The band gap of Ag2CdGeS4 is about 2.32 eV. The band gap in CdAlInS4 amounts to around 3.2 eV.